Values from experiment

Experiments find that Cu3(CO3)2(OH)2 (azurite, in (010) plane, perpendicular to principal axis III, along principal axis I, 298 K) has a linear thermal expansion coefficient of 21 10⁻⁶/K. Experiments find that Lu (along a, 201.2 K) has a linear thermal expansion coefficient of 6.2 10⁻⁶/K.